The bandgap is 0 eV for USnAu, 0 eV for UAuCu₄, 0 eV for ScAlAu₂ and 0 eV for AuMn.